Table 5. Bandgap of some solids
Material	E_g (eV)
CeNiGe3	0
RbGeBr3	2.74